formula	defect level above the valence band (experimental) [meV]
GaAs (acceptor, Ga site, low temperature, for Mg)	28.8
GaN (film, acceptor, Mg-doped p-type, annealed, for Mg, 298 K)	130
GaAs (acceptor, Ga site, low concentration, for Be)	28
GaAs (acceptor on Ga site, low concentration, for Mg)	28.8
SiC (F-43m, 3C, acceptor, Si site, for Al)	250
Ge (high-purity Ge grown in hydrogen, first of two levels, for divacancy-hydrogen complex)	80
CuGaSe2 (acceptor, annealed under Se, for Se interstitial)	95
Ge (acceptor, for B)	10.3
GaP (acceptor, P site, low temperature, for Si)	210
SiC (4H, acceptor, cubic site, for B)	650
Ge (acceptor, for Cu-H complex)	175
GaN (acceptor, N site, singly negative (C-band), for Zn)	1020